Measurements on YBa2Cu3O7 (fully oxygenated, overdoped) yield a superconducting temperature of 89 K.

Measurements on CaC6 (onset) yield a superconducting temperature of 12 K.

Measurements on Nb3Sn yield a superconducting temperature of 18 K.

By experiment, one obtains for La1.85Sr0.15CuO4 (approximate value) a superconducting temperature of 40 K.

Measurements on Nb5Mo30Re20Ru35Rh10 (P63/mmc, hcp) yield a superconducting temperature of 6.7 K.

By experiment, one obtains for SrPd2Bi2 (P4/nmm, CaBe2Ge2 type) a superconducting temperature of 2.2 K.

Measurements on Nb0.75Ti0.25 (disordered solid solution) yield a superconducting temperature of 10 K.

By experiment, one obtains for Ru (zero field) a superconducting temperature of 0.47 K.